Experiments find that Pb3Mg3TeO6(PO4)2 (P321, trigonal) has a unit cell of a = 8.407 Å, c = 5.216 Å.